Laboratory data

K2Cr8O16 (hollandite) | experimental | magnetic order ferromagnetic
Pd36Fe44P20 (amorphous) | experimental | magnetic order ferromagnetic
EuSe (Fm-3m, NaCl type, AF-II below 1.8 K; ferrimagnetic and AF-IIA phases at higher temperature) | experimental | magnetic order antiferromagnetic
SrVO2H | experimental | magnetic order antiferromagnetic
La0.88Sr0.12MnO3 (insulating) | experimental | magnetic order ferromagnetic
YbCu3Fe4O12 (perovskite) | experimental | magnetic order ferrimagnetic
GdCo2 (collinear, Gd and Co spins antiparallel) | experimental | magnetic order ferrimagnetic
Fe2As (P4/nmm) | experimental | magnetic order antiferromagnetic
ZrZn2 (very weak itinerant) | experimental | magnetic order ferromagnetic
CeCoGe | experimental | magnetic order antiferromagnetic
NaVSi2O6 (monoclinic pyroxene) | experimental | magnetic order antiferromagnetic
MnTe2 (Pa-3, pyrite, first kind ordering, low temperature) | experimental | magnetic order antiferromagnetic
FeOOH (goethite, imperfect compensation, small net moment) | experimental | magnetic order antiferromagnetic
Cs3Cu2Cl7(H2O)2 | experimental | magnetic order antiferromagnetic
Nd (Fm-3m, fcc, metastable, quenched) | experimental | magnetic order ferromagnetic
CdCr2Se4 (monoclinic, NiAs-related, metastable form quenched from high pressure) | experimental | magnetic order antiferromagnetic
LaMnO3 (type-A) | experimental | magnetic order antiferromagnetic
YMnO3 (powder, hexagonal) | experimental | magnetic order antiferromagnetic
HoB6 (Pm-3m, CaB6 type) | experimental | magnetic order antiferromagnetic
MnTe0.65Se0.35 (P63/mmc, NiAs type) | experimental | magnetic order antiferromagnetic
Na0.7FePO4 (Pnma, powder, olivine) | experimental | magnetic order antiferromagnetic
FeSO4 (Cmcm, powder, orthorhombic Cmcm) | experimental | magnetic order antiferromagnetic
UPd2Ga3 (P63/mmc, BaB2Pt3 type) | experimental | magnetic order antiferromagnetic
Fe (alpha, bcc) | experimental | magnetic order ferromagnetic